Measured properties

Nb2O5 (298 K) by measurement -> formation enthalpy -455 kcal/mol
Cs2Cr2O7 (298 K) by measurement -> formation enthalpy -499.24 kcal/mol
K2O by measurement -> formation enthalpy -92 kcal/mol
Na2HPO3 (298 K) by measurement -> formation enthalpy -338 kcal/mol
ZnAs2 (298 K) by measurement -> formation enthalpy -7.6 kcal/mol
TlBr by measurement -> formation enthalpy -41.29 kcal/mol
LiI (298 K) by measurement -> formation enthalpy -64.8 kcal/mol
Ag2F by measurement -> formation enthalpy -50.3 kcal/mol
CaAl2Si2O8 (anorthite (triclinic)) by measurement -> formation enthalpy -1010.1 kcal/mol
Cr(OH)3 (precipitated, 298 K) by measurement -> formation enthalpy -254.3 kcal/mol
Hg0.51Li0.49 (β-brass type, 292 K) by measurement -> formation enthalpy -10 kcal/mol
P3N3Cl6 (298 K) by measurement -> formation enthalpy -194.1 kcal/mol
NaAlSi3O8 (albite) by measurement -> formation enthalpy -938.1 kcal/mol
Na2B4O7 (crystalline, 298 K) by measurement -> formation enthalpy -786.6 kcal/mol
TaC (298 K) by measurement -> formation enthalpy -34.3 kcal/mol
MnCO3 (precipitated, 298 K) by measurement -> formation enthalpy -211 kcal/mol